Measured properties

compound & method & Curie-Weiss temperature [K] \\
\hline
Pt0.99939Co0.00061 (dilute Co impurity, Curie-Weiss fit after subtracting Pt host, 1.5 to 50 K) & experiment & -1.8 \\
TiBe1.7Cu0.3 (fit between 35 and 120 K) & experiment & 16 \\
HoCoO3 (powder, fit 350-650 K, 350 to 650 K) & experiment & -45 \\
DyGa2 (P6/mmm, AlB2 type) & experiment & 6 \\
Zn0.2Ni0.8Cr2O4 & experiment & -510 \\
UPt2Si2 (P4/nmm, CaBe2Ge2 type, in the basal plane) & experiment & -98 \\
CePtSi (I41md, LaPtSi type) & experiment & -47 \\
SmNi3CoB (modified Curie-Weiss fit) & experiment & 94 \\
Cr5S6 (fitted over 700-820 K and above 930 K) & experiment & -1020 \\
Ce (β, polycrystal or average) & experiment & -41 \\
SmS & experiment & -195 \\
(Rh0.85Ru0.15)0.999Fe0.001 (from excess susceptibility of dilute Fe) & experiment & -10.4 \\
KCr(SO4)2(H2O)12 (alum, simple Curie-Weiss fit in liquid-helium range, no crystal-field term) & experiment & -0.037 \\
CoO & experiment & -300 \\
CeInCu2 & experiment & -20 \\
CeRh2Sn2 & experiment & -13.2 \\